Values from experiment

composition, source, elastic constant C12 [GPa]
TiC (298 K), experimental, 113
"MnO (Fm-3m, manganosite, 298 K)", experimental, 115
LiTaO3, experimental, 42
Ba(NO2)2(H2O) (hexagonal), experimental, 28
TmSe0.32Te0.68, experimental, 3.7
ZnO, experimental, 120
"Au (cubic, 296.5 K)", experimental, 163
Si (80 K), experimental, 65
"La3Ga5SiO14 (P321, langasite, 293 K)", experimental, 105
"Al2O3 (R-3c, α, 600 K)", experimental, 165
"ZnSe (cubic, constant E, 298 K)", experimental, 49
Ni (magnetically saturated), experimental, 152
"TlCl (cubic, 298 K)", experimental, 16
"Fe (Im-3m, α, isothermal, 293 K)", experimental, 141
"Sn (white tin, tetragonal, 288 K)", experimental, 62
Cu, experimental, 111
"Pb (Fm-3m, fcc, 501 K)", experimental, 39
Bi12GeO20, experimental, 29
"RbH2PO4 (I-42d, tetragonal, 293 K)", experimental, -5.5
"Ge (Fd-3m, diamond, 300 K)", experimental, 49
CaO (900 K), experimental, 59
Nb (bcc), experimental, 134
"Au0.25Cu0.75 (Fm-3m, A1, adiabatic, 298 K)", experimental, 134
"Pd (Fm-3m, fcc)", experimental, 173
"CdSe (constant electric field, 298 K)", experimental, 45
Ta, experimental, 157
"RbF (Fm-3m, NaCl structure, adiabatic, extrapolated to 0 K, 0 K)", experimental, 13
"C (Fd-3m, diamond, 298 K)", experimental, 124
NaF (cubic), experimental, 24
Si3N4 (β), experimental, 195
"CaMgSi2O6 (diopside, 298 K)", experimental, 77
GaP (cubic), experimental, 62